Laboratory data

composition	unit cell (experimental)
CaSO4(H2O)0.5 (bassanite)	a = 6.937 Å, c = 6.345 Å
Sn (white, tetragonal)	a = 5.82 Å, c = 3.17 Å
Li	a = 3.49 Å
K3CrO8 (I-42m)	a = 6.703 Å, c = 7.632 Å
N (P63/mmc, β, low-temperature solid)	a = 4.05 Å, c = 6.604 Å
BaLiF3 (Pm-3m, perovskite)	a = 3.995 Å
SiC (R3m, 15R)	a = 3.08 Å, c = 37.801 Å
Cu2CdSiS4 (orthorhombic, low-temperature modification)	c = 6.231 Å
Tb2Co3Ga9 (Y2Co3Ga9 type)	a = 12.762 Å, b = 7.369 Å, c = 9.434 Å
LaH3 (Fm-3m, BiF3 type)	a = 5.6 Å
MgCO3(H2O)5 (lansfordite)	a = 12.51 Å, b = 7.57 Å, c = 7.35 Å
K3CrF6 (powder, tetragonal)	a = 12.08 Å, c = 12.16 Å
Ti0.76Al0.24 (P63/mmc, α2)	a = 5.808 Å, c = 4.656 Å
Ag2SrGeS4 (tetragonal)	a = 6.834 Å, c = 7.647 Å
Li1.333Ti1.667O4 (Fd-3m, spinel)	a = 8.358 Å
VN (cubic, at 21.5% N)	a = 4.134 Å
CdSe (F-43m, zincblende)	a = 6.07 Å
Cs2ZnGe3Se8 (orthorhombic)	a = 7.576 Å, b = 12.619 Å, c = 17.654 Å
Pb5(VO4)3Cl (P63/m, vanadinite)	a = 10.317 Å, c = 7.337 Å
Ca10(PO4)6F1.75Cl0.25 (powder, apatite)	a = 9.44 Å, c = 6.875 Å
SmCuSn (P63/mmc, CaIn2 type)	a = 4.549 Å, c = 7.476 Å
LaZn5 (P6/mmm, CaCu5 type)	a = 5.427 Å, c = 4.225 Å
BaMg2LiAl3(Si2O6)2(OH)8 (balipholite)	a = 13.6 Å, b = 20.24 Å, c = 5.16 Å
Cs3CrF7 (P4/mbm, K3SiF7 type)	a = 8.39 Å, c = 6.247 Å